According to lab measurements, Cu2OCl2 (melanothallite) has a unit cell of a = 7.47 Å, b = 9.6 Å, c = 9.7 Å.
In the laboratory, GaN (F-43m, zinc blende, grown on cubic substrate) shows a unit cell of a = 4.5 Å.
According to lab measurements, KTcO4 (I41/a, scheelite) has a unit cell of a = 5.65 Å.
According to lab measurements, FeSi2 (P4/mmm, tetragonal FeSi2 type) has a unit cell of a = 2.68 Å, c = 5.12 Å.